- HfB2: melting point (measured) 3380 °C